Measured properties

According to lab measurements, Na2Cr4Cu4H6O20 (298 K) has a density of 3.57 g/cm³.

According to lab measurements, KF (Fm-3m, NaCl structure, 295 K) has a density of 2.5257 g/cm³.

In the laboratory, SrSO4 (celestine, specific gravity) shows a density of 4 g/cm³.

According to lab measurements, K4(UO2)(CO3)3 (C2/c, agricolaite, calculated from X-ray cell) has a density of 3.531 g/cm³.

According to lab measurements, ZnSeO3(H2O) (monoclinic, calculated from lattice parameters) has a density of 3.886 g/cm³.

According to lab measurements, SiO2 (amorphous, film, LPCVD from SiCl2H2+N2O at 900 C, contains Cl) has a density of 2.2 g/cm³.

In the laboratory, FeWO4 (ferberite, specific gravity, natural mineral) shows a density of 7.5 g/cm³.

In the laboratory, Lu2PbS4 (orthorhombic) shows a density of 6.964 g/cm³.

According to lab measurements, Fe(SO4)(OH)(H2O)2 (parabutlerite, measured specific gravity) has a density of 2.55 g/cm³.

According to lab measurements, Ni (298 K) has a density of 8.96 g/cm³.

According to lab measurements, Pt0.869Pd0.069Rh0.062 (Pt-4Pd-3.5Rh wt% alloy, 298 K) has a density of 20.5 g/cm³.

In the laboratory, ZrB12 (cubic) shows a density of 3.63 g/cm³.

In the laboratory, Te (alpha) shows a density of 6.24 g/cm³.

In the laboratory, HgS (trigonal, red, 293 K) shows a density of 8.1 g/cm³.

According to lab measurements, SiC (ceramic, commercial ceramic, nominally zero porosity, 298 K) has a density of 3.1 g/cm³.

In the laboratory, CaMgSi2O6 (diopside, natural green gem, from specific gravity) shows a density of 3.29 g/cm³.